As measured, Ag2S (α, 298 K) is found to have a standard entropy of 34.3 cal/(mol K). As measured, IrF6 (298 K) is found to have a standard entropy of 59.2 cal/(mol K). As measured, HgO (red, 298 K) is found to have a standard entropy of 16.6 cal/(mol K). As measured, NbC0.996 (S298 - S0, without zero-point entropy, 298 K) is found to have a standard entropy of 8.46 cal/(mol K). As measured, NbC0.996 (298.15 K) is found to have a standard entropy of 8.46 cal/(mol K). As measured, BaI2 (298 K) is found to have a standard entropy of 40 cal/(mol K). Mn2O3 (Sc2O3 type, 298 K) was studied experimentally, and its standard entropy equals 26.4 cal/(mol K). As measured, Al2O3 (α, 298.15 K) is found to have a standard entropy of 12.18 cal/(mol K).